composition, source, unit cell
"InAlCoO4 (R-3m, (1,1)-type)", measured, c = 25.73 Å
"GaV3 (Pm-3n, SiCr3 type)", measured, a = 4.821 Å
"Ba3CeRu2O9 (P63mc, 6H perovskite)", measured, "a = 5.889 Å, c = 14.648 Å"
Ag0.25Pb3.5Sb0.25Te4 (tetragonal), measured, "a = 4.554 Å, c = 6.44 Å"
"Tl (P63/mmc, α, hcp)", measured, "a = 3.456 Å, c = 5.524 Å"
Na4XeO6(H2O)6, measured, "a = 18.44 Å, b = 10.103 Å, c = 5.875 Å"
Ni1.04Si1.93 (ξ), measured, a = 5.407 Å
LaPaO4 (fluorite type), measured, a = 5.525 Å
"TiCoGe (P-62m, Fe2P type)", measured, "a = 6.222 Å, c = 3.728 Å"
"Nb2BN (powder, orthorhombic, nitrogen-deficient, Nb2BN(1-x))", measured, "a = 3.171 Å, b = 17.85 Å, c = 3.115 Å"
Ni3W16C6 (hexagonal), measured, "a = 7.818 Å, c = 7.818 Å"
"Ga2.81O3.57N0.43 (Fd-3m, cubic spinel-type)", measured, a = 8.264 Å
"KZn13 (Fm-3c, D2_3)", measured, a = 12.335 Å
"K2SeO4 (P63/mmc, hexagonal, disordered, high-temperature phase)", measured, "a = 6.14 Å, c = 8.9 Å"
"Fe (fcc, high-temperature phase)", measured, a = 3.668 Å
Na0.991Li0.009V2O5, measured, "a = 11.312 Å, b = 3.61 Å, c = 4.797 Å"
MnNd3AlS7 (P63), measured, "a = 9.923 Å, c = 6.07 Å"
Mn15Si26, measured, c = 65.311 Å
CaSO4(H2O)0.5, measured, "a = 12.031 Å, b = 12.695 Å, c = 6.934 Å"
"Co2SiO4 (olivine, 297 K)", measured, "a = 4.781 Å, b = 10.3 Å, c = 6 Å"
Ba6Mn5O16 (orthorhombic), measured, "a = 5.707 Å, b = 13.186 Å, c = 19.927 Å"
"Nd0.5Na0.5Al12O19 (P63/mmc, powder, magnetoplumbite)", measured, "a = 5.563 Å, c = 21.91 Å"
RbNa2C60 (simple cubic), measured, a = 14.028 Å
"Cu8ZnFe2Ge2S12 (omariniite, orthorhombic)", measured, "a = 10.774 Å, b = 5.392 Å, c = 16.085 Å"